Reported measurements

Experiment gives Se (at 1150 nm, trigonal, class 32, in the basal plane) a refractive index of 2.737.
Experiments find that PbCu(AsO4)(OH) (at 589 nm, duftite, greatest principal value) has a refractive index of 2.08.